Values from experiment

## PbO (β (yellow, massicot))
Measured results
unit cell: c = 4.743 Å

## Y3Ga5S12 (hexagonal)
Measured results
unit cell: a = 6.441 Å, c = 12.447 Å

## Ag0.68V2O5
Measured results
unit cell: a = 11.742 Å, b = 3.667 Å, c = 8.738 Å

## ScPdGe (P-62m, ZrNiAl type)
Measured results
unit cell: a = 6.704 Å, c = 3.958 Å

## K (293 K)
Measured results
unit cell: a = 5.334 Å

## Te (286 K)
Measured results
unit cell: a = 4.447 Å, c = 5.915 Å

## Na3Li3Sc2F12 (Ia-3d, garnet)
Measured results
unit cell: a = 12.607 Å

## Lu2V2O7 (Fd-3m, cubic)
Measured results
unit cell: a = 9.923 Å

## Bi5Cu4S10
Measured results
unit cell: a = 17.539 Å, b = 3.931 Å, c = 12.847 Å

## KMn8O16 (I4/m, cryptomelane)
Measured results
unit cell: a = 9.84 Å, c = 2.85 Å

## Ca10(PO4)6(OH)2 (monoclinic hydroxylapatite, ordered, stoichiometric; P21/b setting, gamma = 120 deg)
Measured results
unit cell: a = 9.421 Å, c = 6.881 Å

## Mg6Si4O10(OH)8 (lizardite)
Measured results
unit cell: a = 5.301 Å, b = 9.186 Å, c = 7.281 Å